Experimental results

[lab-measured] Mo (polycrystal, metal wire): melting point = 2895 K
[lab-measured] KNO3: melting point = 612 K
[lab-measured] Tb (bcc): melting point = 1633 K
[lab-measured] PbO (β orthorhombic): melting point = 1159 K
[lab-measured] Pt5Sb (incongruent): melting point = 1021 K
[lab-measured] Zn3As2 (tetragonal): melting point = 1288 K
[lab-measured] HgI2 (I, yellow): melting point = 530 K
[lab-measured] FeTiO3: melting point = 1643 K
[lab-measured] Zr (polycrystal, commercial, 1.9% Hf, annealed): melting point = 2133 K
[lab-measured] N2 (solid): melting point = 62.5 K
[lab-measured] MoC: melting point = 2866 K
[lab-measured] Mg17Eu2: melting point = 864 K